Values from experiment

[lab-measured] Tl2SnSe3 (orthorhombic, directly measured): density = 7.1 g/cm³
[lab-measured] AlPO4(H2O)2 (variscite): density = 2.6 g/cm³
[lab-measured] Ca3Al2Si3O12 (Ia-3d, grossular garnet, natural hessonite): density = 3.6 g/cm³
[lab-measured] Zn2(OH)2SO4: density = 3.9 g/cm³
[lab-measured] Si (diamond structure, 298 K): density = 2.3 g/cm³
[lab-measured] Zr2S5: density = 4.1 g/cm³
[lab-measured] Nb5Si3 (β): density = 7.2 g/cm³
[lab-measured] CaSO4 (anhydrite, typical average for mineral): density = 3 g/cm³
[lab-measured] Na3VSO3(H2O)10 (specific gravity): density = 1.8 g/cm³
[lab-measured] VC (Fm-3m, NaCl type): density = 5.8 g/cm³
[lab-measured] NH4H2AsO4 (tetragonal, 298 K): density = 2.3 g/cm³
[lab-measured] Ba3(MnO4)2: density = 5.2 g/cm³
[lab-measured] Al3Mg2 (β, 298 K): density = 2.3 g/cm³
[lab-measured] TlI (red cubic): density = 7.5 g/cm³
[lab-measured] Cs4Ge4S10(H2O)4 (monoclinic, calculated from X-ray cell): density = 3.1 g/cm³
[lab-measured] (NH4)2Mg(SO4)2(H2O)6 (P21/c, boussingaultite, calculated from X-ray cell): density = 1.7 g/cm³
[lab-measured] LiCrP2O7 (P21, calculated from X-ray cell): density = 3.1 g/cm³
[lab-measured] ZrSiO4 (zircon, specific gravity of mineral): density = 4.7 g/cm³
[lab-measured] (SbO)2SO4: density = 4.9 g/cm³
[lab-measured] Ru (293 K): density = 12 g/cm³
[lab-measured] Bi2MoO6 (koechlinite): density = 8.3 g/cm³
[lab-measured] SrSn2Se4 (orthorhombic): density = 5.2 g/cm³
[lab-measured] Gd(NO3)3(H2O)6: density = 2.3 g/cm³
[lab-measured] KY3F10 (laser host, lightly Yb-doped): density = 4.3 g/cm³